Values from experiment

Experiments find that Zr70Pd30 (amorphous, for Pd-Pd) has a bond length of 3.1 Å.

Experiment gives EuO (Fm-3m, NaCl type (B1), for Eu-O) a bond length of 2.6 Å.

Experiments find that Ba3Al3P5 (R-3c, Al1-P3 bond, for Al-P) has a bond length of 2.3 Å.

Experiment gives Cr2F5 (C2/c, shortest bond in Cr(II) octahedra, for Cr-F) a bond length of 2 Å.

Experiments find that InI (orthorhombic, for In-I) has a bond length of 3.2 Å.

Experiment gives BaThO3 (perovskite, for Ba-O) a bond length of 3.2 Å.

Experiments find that C (for C-C) has a bond length of 1.5 Å.

Experiments find that Ga4GeO8 (C2/m, α, shortest in GeO6 octahedron, for Ge-O) has a bond length of 1.9 Å.

Experiments find that CsCl (Pm-3m, CsCl type, for Cs-Cl) has a bond length of 3.6 Å.

Experiments find that CuO (for Cu-O) has a bond length of 2 Å.

Experiments find that CuCrO4 (equatorial Cu-O in elongated CuO6 octahedron, for Cu-O) has a bond length of 2 Å.

Experiments find that MgNH4PO4(H2O)6 (Pmn21, struvite, Mg-O(W3), two bonds, for Mg-O) has a bond length of 2.1 Å.

Experiment gives BiRe2O6 (C2/c, shortest of six distinct Re-O distances, for Re-O) a bond length of 1.9 Å.

Experiment gives YOBr (to four Br in same layer, for Y-Br) a bond length of 3.2 Å.

Experiments find that CrO2 (P42/mnm, rutile, two shorter bonds of the octahedron, for Cr-O) has a bond length of 1.9 Å.

Experiment gives Mo6Cl12 (Cl capping cluster faces, for Mo-Cl) a bond length of 2.5 Å.